Experiment gives Mg (hexagonal, 273 K) a resistivity of 4 μΩ cm.
Experiment gives ZrB2 (floating-zone crystal, 298 K) a resistivity of 5.7 μΩ cm.